Experimental results

Q: What exciton binding energy has been measured for AgBr (free exciton, approximate value)?
A: 22 meV.

Task: give the experimental result for GaAs (free exciton).
Answer: exciton binding energy 3.8 meV

Q: What exciton binding energy has been measured for CdS (P63mc, wurtzite)?
A: 27 meV.

Q: What exciton binding energy has been measured for ZnO (P63mc, wurtzite, B exciton)?
A: 60 meV.

Task: give the experimental result for GaP.
Answer: exciton binding energy 22 meV

Q: What exciton binding energy has been measured for Ge (indirect free exciton)?
A: 4.2 meV.

Q: What exciton binding energy has been measured for GaP (indirect free exciton ground state)?
A: 21.4 meV.

Q: What exciton binding energy has been measured for MgO (Fm-3m, rocksalt)?
A: 145 meV.

Q: What exciton binding energy has been measured for AgCl?
A: 30 meV.

Q: What exciton binding energy has been measured for Ge?
A: 4 meV.

Task: give the experimental result for Cs3Sb2I9 (film, layered).
Answer: exciton binding energy 100 meV

Task: give the experimental result for C (Fd-3m, diamond, free indirect exciton, natural type IIb).
Answer: exciton binding energy 80 meV

Q: What exciton binding energy has been measured for CsPbBr3 (film, solution-processed polycrystalline film)?
A: 33 meV.

Q: What exciton binding energy has been measured for ZnO (P63mc, wurtzite, A exciton)?
A: 61 meV.

Q: What exciton binding energy has been measured for AlN (P63mc, film, wurtzite, c-plane film on SiC, from fit of ordinary dielectric function, 295 K)?
A: 57 meV.

Q: What exciton binding energy has been measured for ZnS (F-43m, zincblende)?
A: 36 meV.

Q: What exciton binding energy has been measured for ZnSe (ground-state exciton effective Rydberg)?
A: 19 meV.

Task: give the experimental result for KCl (Frenkel exciton).
Answer: exciton binding energy 900 meV

Task: give the experimental result for ZnTe (approximate value).
Answer: exciton binding energy 12 meV

Task: give the experimental result for InP (free exciton).
Answer: exciton binding energy 5.1 meV

Task: give the experimental result for CdS (P63mc, wurtzite, exciton Rydberg).
Answer: exciton binding energy 29 meV

Q: What exciton binding energy has been measured for GaAs (ground-state exciton effective Rydberg)?
A: 4.2 meV.

Q: What exciton binding energy has been measured for Ge (indirect exciton, ±1/2 state)?
A: 3.14 meV.

Task: give the experimental result for ZnO (from 1s, 2s, 3s exciton splittings, 4 K).
Answer: exciton binding energy 60 meV